{"formula": "Fe2SiO4 (Fd-3m, spinel, for Si-O)", "source": "experimental", "bond length [Å]": 1.652}
{"formula": "PbTiO3 (tetragonal perovskite, low temperature, centre of nearest Pb-O distance distribution, for Pb-O)", "source": "experimental", "bond length [Å]": 2.5}